Experimental results

Measurements on SiC (at 589 nm, β) yield a refractive index of 2.6525.
Measurements on Al (at 1550 nm) yield a refractive index of 1.42.
By experiment, one obtains for Al0.2Ga0.3In0.5P (at 590 nm) a refractive index of 3.47.
By experiment, one obtains for LiLuF4 (I41/a, at 1000 nm, in the basal plane) a refractive index of 1.46.
Measurements on KAlSiO4 (at 589 nm, kaliophilite, hexagonal, greatest principal value) yield a refractive index of 1.532.
By experiment, one obtains for Na5P3O10 (at 589 nm, β, greatest principal value) a refractive index of 1.502.
By experiment, one obtains for ZnTe (at 616 nm, cubic (-43m)) a refractive index of 3.01.
Measurements on Al2O3 (amorphous, film, at 550 nm, packing density 1) yield a refractive index of 1.54.